In the laboratory, FeSiO3 (ferrosilite, 298 K) shows an elastic constant C55 of 58 GPa.
In the laboratory, Na0.71Ca0.29Al1.29Si2.71O8 (plagioclase, natural An29, finely twinned, treated as monoclinic, X=a Y=b Z=c*) shows an elastic constant C55 of 31.4 GPa.
According to lab measurements, U (α-U) has an elastic constant C55 of 73.4 GPa.
In the laboratory, NaMgF3 (perovskite (orthorhombic), 298 K) shows an elastic constant C55 of 44.8 GPa.
In the laboratory, Mg1.84Fe0.16SiO4 (olivine, 298 K) shows an elastic constant C55 of 81 GPa.
In the laboratory, PbMg0.24Nb0.48Ti0.28O3 (PMN-28%PT, orthorhombic-type constants, constant electric field) shows an elastic constant C55 of 7.3 GPa.
In the laboratory, Na0.91Ca0.09Al1.09Si2.91O8 (plagioclase) shows an elastic constant C55 of 30.3 GPa.
In the laboratory, BeO (hexagonal, 298 K) shows an elastic constant C55 of 153 GPa.
According to lab measurements, U has an elastic constant C55 of 73.4 GPa.
In the laboratory, Bi2Mn4O10 (mullite-type, 298 K) shows an elastic constant C55 of 56 GPa.
According to lab measurements, Na2Al2Si3O10(H2O)2 (natrolite, 298 K) has an elastic constant C55 of 24.1 GPa.
According to lab measurements, KB5O8(H2O)4 (293 K) has an elastic constant C55 of 4.63 GPa.
According to lab measurements, NaMgF3 (orthorhombic perovskite, 298 K) has an elastic constant C55 of 45 GPa.
In the laboratory, NH3SO3 (orthorhombic, 293 K) shows an elastic constant C55 of 14.51 GPa.
According to lab measurements, (NH4)2SO4 has an elastic constant C55 of 7 GPa.
In the laboratory, CaFeSi2O6 (hedenbergite, 298 K) shows an elastic constant C55 of 63 GPa.
According to lab measurements, Ni2SiO4 (olivine, 298 K) has an elastic constant C55 of 87 GPa.
In the laboratory, MgSiO3 (perovskite) shows an elastic constant C55 of 186 GPa.
According to lab measurements, Mg1.84Fe0.16SiO4 (olivine, 298 K) has an elastic constant C55 of 78.3 GPa.
According to lab measurements, CaMg(SiO3)2 (monoclinic, monoclinic, unique axis along z) has an elastic constant C55 of 70.5 GPa.
According to lab measurements, CdSe (300 K) has an elastic constant C55 of 13.2 GPa.
According to lab measurements, CaSO4(H2O)2 (gypsum, 298 K) has an elastic constant C55 of 32 GPa.
According to lab measurements, CoSO4(H2O)7 (monoclinic, 298 K) has an elastic constant C55 of 5.8 GPa.
According to lab measurements, ZnO (hexagonal, 298 K) has an elastic constant C55 of 42.47 GPa.
In the laboratory, CaAl2Si2O8 (anorthite, treated as monoclinic, 298 K) shows an elastic constant C55 of 40 GPa.
According to lab measurements, NaAlSi3O8 (low albite, x2 parallel to b, x1 perpendicular to b and c) has an elastic constant C55 of 26.8 GPa.
According to lab measurements, CaMgSiO4 (monticellite (olivine), 298 K) has an elastic constant C55 of 56.5 GPa.
According to lab measurements, SiO2 (coesite, 298 K) has an elastic constant C55 of 73 GPa.
According to lab measurements, U (α, 298 K) has an elastic constant C55 of 73.42 GPa.
According to lab measurements, Mg0.8Fe0.2SiO3 (orthorhombic pyroxene, 298 K) has an elastic constant C55 of 76.5 GPa.
According to lab measurements, La2CuO4 (orthorhombic, axis 3 normal to Cu-O planes; in-plane axes 1 and 2 not distinguished, 297 K) has an elastic constant C55 of 65.8 GPa.
In the laboratory, Mg2SiO4 (forsterite, 298 K) shows an elastic constant C55 of 81.9 GPa.